Values from experiment

As measured, Ag3SbS3 (R3c, pyrargyrite) is found to have an elastic constant C14 of -0.4 GPa.
As measured, SiO2 (α, 298 K) is found to have an elastic constant C14 of -18.02 GPa.
As measured, SiO2 (α quartz) is found to have an elastic constant C14 of 18 GPa.
As measured, Fe2O3 (R-3c, hematite, 298 K) is found to have an elastic constant C14 of -12.47 GPa.
LiNbO3 (constant electric field) was studied experimentally, and its elastic constant C14 equals 9.43 GPa.
Ag3AsS3 (R3c, proustite) was studied experimentally, and its elastic constant C14 equals -0.16 GPa.
As measured, SiO2 (quartz) is found to have an elastic constant C14 of 18.3 GPa.
SiO2 (quartz, 298 K) was studied experimentally, and its elastic constant C14 equals 18.25 GPa.
As measured, SiO2 (alpha quartz, sign depends on axis convention) is found to have an elastic constant C14 of -17.91 GPa.
As measured, SiO2 (α-quartz) is found to have an elastic constant C14 of -18.064 GPa.
Bi (301 K) was studied experimentally, and its elastic constant C14 equals 7.23 GPa.
As measured, SiO2 (α-quartz) is found to have an elastic constant C14 of 17.2 GPa.